Measured properties

As measured, CdY4S7 (Y5S7 type) is found to have a unit cell of a = 12.7 Å.

Sr(NO2)2 (orthorhombic) was studied experimentally, and its unit cell equals a = 7.532 Å, b = 8.15 Å, c = 6.482 Å.

As measured, Nb0.6Pd0.4 (I-43m, A12) is found to have a unit cell of a = 9.77 Å.

Mg17La2 (P63/mmc, Ni17Th2 type) was studied experimentally, and its unit cell equals a = 10.38 Å.